Laboratory data

compound & method & exciton binding energy [eV] \\
\hline
CdS (P63mc, wurtzite, B exciton, at or below 15 K) & experiment & 0.0295 \\